Experimental results

By experiment, one obtains for Cu (99%+ purity, 293 K) a resistivity of 1.6 μΩ cm.

By experiment, one obtains for Cu0.418Pd0.582 (polycrystal, 293 K) a resistivity of 47 μΩ cm.

Measurements on Pt0.7472Ir0.2528 (polycrystal, annealed) yield a resistivity of 33 μΩ cm.

By experiment, one obtains for Pt (fcc, 273 K) a resistivity of 9.8 μΩ cm.

Measurements on Al70Ni15Co15 (decagonal quasicrystal, in the basal plane, 298 K) yield a resistivity of 164 μΩ cm.

By experiment, one obtains for Co (1473 K) a resistivity of 92 μΩ cm.

Measurements on Na0.02Pb0.98 (323 K) yield a resistivity of 32 μΩ cm.

Measurements on WSi2 (film, film annealed at 1000 C) yield a resistivity of 40 μΩ cm.